SiC (mirror-blank material, density 3.13 g/cm3) by measurement -> heat capacity 27.6 J/(mol K)
Mn (cubic, 293 K) by measurement -> heat capacity 26.5 J/(mol K)
Ni by measurement -> heat capacity 27.03 J/(mol K)
InSb (zincblende, 298 K) by measurement -> heat capacity 48.8 J/(mol K)
Na2HPO4 (298 K) by measurement -> heat capacity 135 J/(mol K)
Mn (298 K) by measurement -> heat capacity 28.15 J/(mol K)
H3BO3 (triclinic, 298 K) by measurement -> heat capacity 81.38 J/(mol K)
Sn (bc tetragonal, 273 to 373 K) by measurement -> heat capacity 26.1 J/(mol K)
FeS2 (pyrite, 301 K) by measurement -> heat capacity 61.2 J/(mol K)
YbF3 by measurement -> heat capacity 89.6 J/(mol K)
Ho (hexagonal, 298 K) by measurement -> heat capacity 27.2 J/(mol K)
Y3Al5O12 (Nd-doped laser crystal) by measurement -> heat capacity 360 J/(mol K)
CsI (cubic) by measurement -> heat capacity 52.8 J/(mol K)
SiO2 (amorphous, fused quartz, 293 K) by measurement -> heat capacity 45.3 J/(mol K)
Nb2O5 (298 K) by measurement -> heat capacity 135.5 J/(mol K)
TiO2 (ceramic, 300 K) by measurement -> heat capacity 55.29 J/(mol K)
Na2TiO3 (298.15 K) by measurement -> heat capacity 125.6 J/(mol K)
Mn3O4 (298.15 K) by measurement -> heat capacity 140.52 J/(mol K)
NiS (273 K) by measurement -> heat capacity 44 J/(mol K)
SiO2 (quartz, mean over 0 to 100 C, 273 to 373 K) by measurement -> heat capacity 48 J/(mol K)
NaCl (mean over range, 273 to 373 K) by measurement -> heat capacity 53.8 J/(mol K)
Sc (298 K) by measurement -> heat capacity 25.51 J/(mol K)
SrBr2 (298 K) by measurement -> heat capacity 80.04 J/(mol K)
Nd2Se3 (298.15 K) by measurement -> heat capacity 130.2 J/(mol K)